composition, source, piezoelectric coefficient d31 [pC/N]
"Na0.5K0.5NbO3 (ceramic, poled, 298 K)", experimental, -51
"PbTi0.48Zr0.52O3 (ceramic, poled ceramic)", experimental, -94
"LiNbO3 (R3c, congruent composition)", experimental, -1.3
CdS, experimental, -5.2
"PbZr0.52Ti0.48O3 (film, composition only near morphotropic boundary, solution deposited, poled 200 kV/cm for 21 h)", experimental, -77
"Pb0.80Sr0.20Zr0.53Ti0.47O3 (ceramic, poled)", experimental, -86
"Pb(Mg0.3333Nb0.6667)0.67Ti0.33O3 (rhombohedral perovskite, polydomain, poled along [001], macroscopic 4mm, 298 K)", experimental, -1330
"(PbMg0.3333Nb0.6667O3)0.67(PbTiO3)0.33 (poled, small signal)", experimental, -1340